Laboratory data

- UO2 (293 to 1273 K): linear thermal expansion coefficient (experimental) 12.4 10⁻⁶/K
- Y (hcp): linear thermal expansion coefficient (experimental) 10.6 10⁻⁶/K